Si3N4 (ceramic, hot-pressed, 293 K) by measurement -> Young's modulus 300 GPa